compound, source, refractive index
"(NH4)2B10O16(H2O)5 (at 589 nm, larderellite, middle principal value)", measured, 1.509
"BaTiO3 (at 532.1 nm, tetragonal, melt-grown, in the basal plane, 298 K)", measured, 2.476
"BaZnF4 (Cmc21, along b axis (A21am setting), least principal value)", measured, 1.498
"Na6Mg2(SO4)(CO3)4 (Fd-3, at 589 nm, tychite)", measured, 1.51